Laboratory data

compound, source, refractive index
"CuCl2(H2O)2 (at 589 nm, eriochalcite, greatest principal value)", experimental, 1.745
"BaTiO3 (at 632.8 nm, perovskite, above Curie temperature, 408 to 433 K)", experimental, 2.4
"KCNS (at 589 nm, least principal value, 298 K)", experimental, 1.532
"K2Cr2O7 (at 589 nm, lopezite, least principal value)", experimental, 1.714
"Se (amorphous, film, at 2363 nm)", experimental, 2.435
"BP (F-43m, at 589.3 nm, zincblende)", experimental, 3.1
NaCl (293 K), experimental, 1.5
"NaNO3 (R-3c, at 527 nm, calcite type, along c, 290 K)", experimental, 1.3374
Ge (at 436 nm), experimental, 4.03
"K(UO2)(AsO4)(H2O)3 (P4/ncc, at 589 nm, abernathyite, along c)", experimental, 1.57
"LiGaO2 (at 2600 nm, least principal value)", experimental, 1.6955
"K2SiF6 (at 589 nm, hieratite)", experimental, 1.347
"Si3N4 (amorphous, film, at 1550 nm, approximate)", experimental, 2
"CuCl (F-43m, zincblende, n0)", experimental, 2
NH4Co(NH3)2(NO2)4 (at 589 nm), experimental, 1.7
"Ca10(PO4)6Cl2 (at 589 nm, apatite, in the basal plane)", experimental, 1.667
"Ca2Mn(AsO4)2(H2O)2 (at 589 nm, brandtite, middle principal value)", experimental, 1.711
"SiO2 (amorphous, film, at 632.8 nm, PECVD film, 3 at.% N)", experimental, 1.46
"Y0.99Nd0.01VO4 (I41/amd, at 1064 nm, zircon, Nd-doped, nominally 1 at%, in the basal plane)", experimental, 1.958
"Si (film, typical value across the near-infrared)", experimental, 3.49
"LiAlSi2O6 (at 589 nm, spodumene, mineral, anisotropic)", experimental, 1.67
"CaCO3(H2O)6 (at 589 nm, ikaite, least principal value)", experimental, 1.46
"LiNbO3 (at 632.8 nm, doped 0.34 at% Nd, 2.56 mol% MgO, in the basal plane)", experimental, 2.2842
"TlNO3 (at 589 nm, greatest principal value)", experimental, 1.869
"Na4Ce(SO4)4 (at 589 nm, least principal value)", experimental, 1.621
"YAlO3 (typical value, greatest principal value)", experimental, 1.947
"GaP (at 1150 nm, cubic (-43m))", experimental, 3.11
"MgAl2(PO4)2(OH)2(H2O)8 (P-1, at 589 nm, gordonite, least principal value)", experimental, 1.534
"CoErF5 (at 589 nm, middle principal value)", experimental, 1.56
"Al2SiO5 (at 589 nm, sillimanite, single value)", experimental, 1.66
"Na2Ca2Al6Si9O30(H2O)8 (C2, at 589 nm, mesolite, approximate, least principal value)", experimental, 1.504
"SiO2 (at 589 nm, low (α) tridymite, mean refractive index)", experimental, 1.47